Reported measurements

## Pu (enthalpy of atomization at room temperature, 298 K)
Measured results
cohesive energy: 352 kJ/mol

## Be (hcp)
Measured results
cohesive energy: 322 kJ/mol